Measured properties

## Os (at 1060 nm)
Lab-measured results
reflectance: 61 %

## Pb14As6S23 (P21/m, at 700 nm, jordanite, R1, lower polarised reflectance)
Lab-measured results
reflectance: 34.4 %

## Ag (at 600 nm)
Lab-measured results
reflectance: 92 %

## Co (at 563.5 nm, in the basal plane)
Lab-measured results
reflectance: 64.6 %

## Zn (at 2000 nm)
Lab-measured results
reflectance: 94.1 %

## Ag5Te3 (P6/mmm, at 580 nm, stützite, R1, polished section)
Lab-measured results
reflectance: 40.6 %

## La (at 435.8 nm)
Lab-measured results
reflectance: 54 %

## W (at 124 nm)
Lab-measured results
reflectance: 28.7 %

## Bi2PbTe2S2 (P-3m1, at 540 nm, aleksite, natural mineral, weakly anisotropic)
Lab-measured results
reflectance: 53.2 %

## Cu2FeSnS4 (at 546 nm, stannite, in air, along c)
Lab-measured results
reflectance: 27.8 %

## Cu7Te5 (at 400 nm, rickardite, R1 polarisation)
Lab-measured results
reflectance: 29.4 %

## W (at 2000 nm, polished, near-normal incidence (10 deg), in vacuum, 1380 K)
Lab-measured results
reflectance: 83.3 %

## Ag (at 600 nm, polished metal)
Lab-measured results
reflectance: 92 %

## CoAsS (Pca21, at 580 nm, cobaltite)
Lab-measured results
reflectance: 52.3 %

## Zn (at 460 nm, mechanically polished)
Lab-measured results
reflectance: 84 %

## FeSbS (at 546 nm, gudmundite, R2, higher principal reflectance, in air)
Lab-measured results
reflectance: 56.6 %

## PbS (galena, white-light average, not a single wavelength)
Lab-measured results
reflectance: 43 %

## Rh (at 600 nm)
Lab-measured results
reflectance: 80.5 %

## Sb2S3 (at 600 nm, stibnite, cleavage surface)
Lab-measured results
reflectance: 40 %

## Cr (at 260 nm)
Lab-measured results
reflectance: 45.7 %

## Co0.52Al0.48 (Pm-3m, at 710 nm, CsCl structure, polished and annealed, hemispherical collection, 298 K)
Lab-measured results
reflectance: 56.1 %

## NiTeSe (at 589 nm, kitkaite, along c)
Lab-measured results
reflectance: 58.1 %

## ZnS (P63mc, at 546 nm, wurtzite, natural mineral, very low iron)
Lab-measured results
reflectance: 16.1 %

## Ag (film, at 400 nm, fresh vacuum-evaporated surface)
Lab-measured results
reflectance: 94.8 %